Values from experiment

compound & method & heat of fusion [kJ/mol] \\
\hline
Ni2Si & experiment & 50.24 \\
BeF2 & experiment & 4.8 \\
NaAlSi2O6 (metastable congruent melting, 1100 K) & experiment & 59.3 \\
InSe & experiment & 34.7 \\